By experiment, one obtains for TbFeO3 (orthorhombic, Fe sublattice ordering, hydrothermal sample) a Néel temperature of 650 K.
Measurements on MnCl2(H2O)2 (C2/m) yield a Néel temperature of 6.9 K.